composition	saturation moment per atom (experimental) [μB]
Fe53Pd27Si12B8 (amorphous, total moment divided by Fe atoms, 4.2 K)	1.16
GdFeAl	2.06
BiMnO3 (film, on Pt/TiO2/SiO2/Si, 5 K)	0.55
MnAs (given as 2S per Mn from saturation magnetization)	1.7